Values from experiment

[measured] Zn2AsO4(OH) (at 589 nm, least principal value): refractive index = 1.742
[measured] CeCO3F (at 589 nm, bastnaesite, natural mineral, Ce partly replaced by other rare earths, along c): refractive index = 1.815
[measured] KI (at 750 nm, cubic): refractive index = 1.65
[measured] As2S3 (amorphous, at 1600 nm, 298 K): refractive index = 2.4356
[measured] ZnS (film, optical coating): refractive index = 2.2
[measured] K3Li2Nb5O15 (at 1064.2 nm, along c, 303 K): refractive index = 2.112
[measured] (NH4)2SO4 (Pnma, at 589 nm, mascagnite, least principal value): refractive index = 1.52
[measured] YVO4 (I41/amd, at 1060 nm, tetragonal, along c): refractive index = 2.168
[measured] SiO2 (at 508 nm, α, in the basal plane): refractive index = 1.548
[measured] Al (film, at 600 nm, evaporated on glass, annealed or aged): refractive index = 0.97
[measured] YAlO3 (at 1079 nm, Nd3+ doped, along c): refractive index = 1.94
[measured] C (film, diamond, boron-doped nanocrystalline CVD film): refractive index = 2.4
[measured] NaCl (at 3000 nm): refractive index = 1.52
[measured] Ca5(PO4)3Cl (at 589 nm, chlorapatite, natural mineral, yellow, Japan, along c): refractive index = 1.653
[measured] LiH2PO3 (at 435 nm, least principal value): refractive index = 1.548
[measured] MgSiO3 (at 589 nm, clinoenstatite, least principal value): refractive index = 1.651
[measured] RbH2AsO4 (at 750 nm, tetragonal, in the basal plane): refractive index = 1.5538
[measured] AgBr (high-frequency electronic limit, n infinity): refractive index = 2.166
[measured] MgCl2 (at 589 nm, along c): refractive index = 1.59
[measured] NiSO4(H2O)6 (at 589 nm, middle principal value): refractive index = 1.5109
[measured] LiNbO3 (average index, visible): refractive index = 2.31
[measured] PbZnSiO4 (Pnma, at 589 nm, larsenite, greatest principal value): refractive index = 1.96
[measured] Sb2S3 (Pnma, at 610 nm, stibnite, larger of two measured principal indices): refractive index = 4.87
[measured] KAuBr4 (at 589 nm, greatest principal value): refractive index = 2.24